formula & method & formation enthalpy [kJ/mol] \\
\hline
OsCl3 (cubic, 298 K) & experiment & -191 \\
Cu3P (P-3c1, 298.15 K) & experiment & -152 \\
CuGaSe2 & experiment & -317 \\
Cd3As2 (tetragonal, 298 K) & experiment & -38 \\
AgNO3 (298 K) & experiment & -124 \\
SrBr2 (298 K) & experiment & -716 \\
CsClO4 (298 K) & experiment & -443 \\
Be(OH)2 (tetragonal) & experiment & -903 \\
ScO(OH) (298 K) & experiment & -1090 \\
Fe3Al2Si3O12 (almandine, 298.15 K) & experiment & -5260 \\
Pb3O4 (tetragonal, 298 K) & experiment & -735 \\
H3PO2 & experiment & -615 \\
CaH2 (298 K) & experiment & -182 \\
Gd2O3 (B-type) & experiment & -1820 \\
LiPb (β-brass type, 298 K) & experiment & -61 \\
WO2.72 (298.15 K) & experiment & -776 \\
Ag2S (rhombic, 298 K) & experiment & -32 \\
PbO (red, 298 K) & experiment & -219 \\
Cu3P (298 K) & experiment & -152 \\
Na2Ti3O7 (monoclinic, 298 K) & experiment & -3480 \\
Cd2Na (γ) & experiment & -35 \\
BeI2(NH3)4 (298.15 K) & experiment & -869 \\
Cs2CO3 (298 K) & experiment & -1140 \\
MgSe (Fm-3m, rock salt, 298 K) & experiment & -293 \\